Experimental results

Fe (α and δ, Fe with 0.1% Al, for O) by measurement -> activation energy of diffusion 23.4 kcal/mol